Reported measurements

Task: give the experimental result for Mo (Im-3m, bcc).
Answer: melting point 2896 K

Task: give the experimental result for GdB66 (uncertainty 100 K).
Answer: melting point 2423 K

Q: What melting point has been measured for Fe2SiO4 (fayalite)?
A: 1493 K.

Q: What melting point has been measured for SnI4?
A: 417.7 K.

Q: What melting point has been measured for Ge2Sb2Te5?
A: 873 K.

Task: give the experimental result for N2 (I).
Answer: melting point 63.15 K

Q: What melting point has been measured for UO2(NO3)2(H2O)6?
A: 333.15 K.

Task: give the experimental result for CuGaTe2.
Answer: melting point 1150 K

Task: give the experimental result for WB (β, orthorhombic, congruent).
Answer: melting point 2938 K

Task: give the experimental result for In (triple point).
Answer: melting point 429.78 K

Task: give the experimental result for ZrCl4 (polycrystal, above sublimation temperature, liquid unstable at 1 bar).
Answer: melting point 710 K

Task: give the experimental result for Pr2Zn3(NO3)12(H2O)24 (congruent, hydrate melting).
Answer: melting point 364.7 K

Q: What melting point has been measured for NbFe2?
A: 1928 K.

Q: What melting point has been measured for Mn3Al2Si3O12?
A: 1470 K.

Task: give the experimental result for Fe3Si (Fm-3m, DO3).
Answer: melting point 1503 K

Task: give the experimental result for CdAu.
Answer: melting point 900 K